Reported measurements

Task: give the experimental result for W (Im-3m, α (bcc), for W-W).
Answer: bond length 2.75 Å

Q: What bond length has been measured for Eu (bcc, for Eu-Eu, 293 K)?
A: 3.968 Å.

Q: What bond length has been measured for NH4HSO4 (P21/c, I, monoclinic, S(2)-O(6), for S-O)?
A: 1.441 Å.

Task: give the experimental result for NH4POS(NH2)2 (P21, for P-O).
Answer: bond length 1.519 Å

Task: give the experimental result for Co3BO5 (Pbam, ludwigite, for B-O).
Answer: bond length 1.384 Å

Q: What bond length has been measured for KNiIO6 (P312, PbSb2O6 type, for I-O)?
A: 1.85 Å.

Q: What bond length has been measured for VS4 (patronite, within S2 pairs, for S-S)?
A: 2.04 Å.

Q: What bond length has been measured for Pb5Sb8S17 (plagionite, shortest bond, third Sb site, for Sb-S)?
A: 2.45 Å.

Q: What bond length has been measured for PtS2 (CdX2 type (layered), for Pt-S)?
A: 2.34 Å.

Q: What bond length has been measured for NbSe3 (monoclinic, intermediate of three chain types, for Se-Se)?
A: 2.48 Å.

Task: give the experimental result for BaAl4 (I4/mmm, BaAl4 type, Al(2)-Al(2), for Al-Al).
Answer: bond length 2.68 Å

Task: give the experimental result for MnO2 (P42/mnm, β (pyrolusite), typical distance in MnO6 octahedra, for Mn-O).
Answer: bond length 1.88 Å

Task: give the experimental result for CsH3(SeO3)2 (P-1, phase I, Se(1)-O(1), for Se-O, 298 K).
Answer: bond length 1.735 Å

Task: give the experimental result for Yb2SiO5 (C2/c, RE Oxy B type, monoclinic B2/b, mean over sixfold coordinated Yb(2) site, for Yb-O).
Answer: bond length 2.23 Å

Task: give the experimental result for Pd (Fm-3m, fcc, for Pd-Pd).
Answer: bond length 2.749 Å

Task: give the experimental result for ZnO (for Zn-O).
Answer: bond length 1.98 Å

Q: What bond length has been measured for MgF2 (6-coordinated, for Mg-F)?
A: 1.99 Å.

Q: What bond length has been measured for RbCl (for Rb-Cl)?
A: 3.285 Å.

Q: What bond length has been measured for Hf (to 6 neighbours in same close-packed layer, for Hf-Hf, 298 K)?
A: 3.195 Å.

Q: What bond length has been measured for S (S6, for S-S)?
A: 2.057 Å.

Q: What bond length has been measured for N2H6SO4 (P212121, N(1)-H(1), uncorrected for riding motion, for N-H)?
A: 1.036 Å.

Q: What bond length has been measured for Hg2GeO4 (Fddd, thenardite type, shortest of three Hg-O distances, for Hg-O)?
A: 2.08 Å.

Q: What bond length has been measured for Cs5Mo21Se23 (P63/m, shortest Mo-Mo distance, within Mo(1) triangle, for Mo-Mo)?
A: 2.652 Å.

Task: give the experimental result for YB12 (Fm-3m, powder, UB12 type, for B-B).
Answer: bond length 1.768 Å

Q: What bond length has been measured for K2Te (Fm-3m, fluorite type, for K-Te)?
A: 3.54 Å.

Task: give the experimental result for Mg1.42Fe0.58SiO4 (Pnma, olivine, mean over M1 and M2 octahedra, for (Mg,Fe)-O, 297 K).
Answer: bond length 2.13 Å

Task: give the experimental result for LiF (for Li-F).
Answer: bond length 2.013 Å

Task: give the experimental result for LiFePO4 (Pnma, olivine, shortest of distorted octahedron, for Fe-O).
Answer: bond length 2.064 Å

Q: What bond length has been measured for HfSe2 (for Hf-Se)?
A: 2.66 Å.

Q: What bond length has been measured for BN (P63/mmc, hexagonal, for B-N, in the basal plane)?
A: 1.44 Å.

Q: What bond length has been measured for RuSb2 (Pnnm, powder, marcasite, anion pair, for Sb-Sb)?
A: 2.863 Å.

Task: give the experimental result for Na2Co5Mo4Cl4O16 (C2/m, shortest of several, for Na-Cl).
Answer: bond length 2.97 Å